Experiments find that MnTe (polycrystal, hexagonal, for Mn) has an effective paramagnetic moment of 6.08 μB.
Experiment gives Co (γ, for Co) an effective paramagnetic moment of 3.15 μB.
Experiments find that ReCl6 (for Re, 298 K) has an effective paramagnetic moment of 1.88 μB.
Experiments find that RbFeF3 (for Fe) has an effective paramagnetic moment of 5.28 μB.